Laboratory data

Measurements on CaCO3 (at 589 nm, calcite, along c) yield a refractive index of 1.483.
By experiment, one obtains for TiO2 (film, at 546.1 nm) a refractive index of 2.6.
Measurements on PbCO3 (at 589 nm, cerussite, middle principal value) yield a refractive index of 2.077.
Measurements on Ca10(PO4)6F2 (P63/m, at 589 nm, fluorapatite, along c) yield a refractive index of 1.628.
Measurements on K4Ce(SO4)4(H2O)3 (at 589 nm, greatest principal value) yield a refractive index of 1.591.
By experiment, one obtains for SiO2 (at 400 nm, quartz) a refractive index of 1.56.
Measurements on Te (at 4000 nm, trigonal, in the basal plane) yield a refractive index of 4.929.
By experiment, one obtains for TiO2 a refractive index of 2.586.
Measurements on BaFe2TiSi2O9 (at 589 nm, bafertisite, least principal value) yield a refractive index of 1.808.
Measurements on Pt(NH3)2(NO2)2 (isomer with NH3 trans to NH3, greatest principal value) yield a refractive index of 1.815.
Measurements on K3Cu(CN)4 (at 589 nm, in the basal plane) yield a refractive index of 1.5215.
Measurements on PbF2 (at 600 nm, cubic) yield a refractive index of 1.7649.
By experiment, one obtains for Se (film, visible) a refractive index of 3.1.
By experiment, one obtains for Ca3MnSb4O14 (at 589 nm, ingersonite, along c) a refractive index of 1.92.
By experiment, one obtains for Si3N4 (amorphous, film, at 827 nm, at about 1.5 eV) a refractive index of 1.97.
Measurements on KNbO3 (at 1064 nm, orthorhombic (mm2), along a) yield a refractive index of 2.2195.
Measurements on Si (at 1360 nm) yield a refractive index of 3.5.
Measurements on TeO2 (amorphous, at 633 nm) yield a refractive index of 2.184.
Measurements on CaB2Si2O8 (at 589 nm, danburite, single value listed) yield a refractive index of 1.63.
Measurements on Zn2Cu(AsO4)2 (P-1, at 589 nm, stranskiite, greatest principal value) yield a refractive index of 1.874.
Measurements on NH4H2PO4 (at 434 nm, in the basal plane) yield a refractive index of 1.5372.
By experiment, one obtains for Si (mid-infrared) a refractive index of 3.5.
Measurements on (NH4)2(UO2)(NO3)4(H2O)2 (at 589 nm, monoclinic, middle principal value) yield a refractive index of 1.619.
By experiment, one obtains for LiNbO3 (at 1000 nm, along c) a refractive index of 2.159.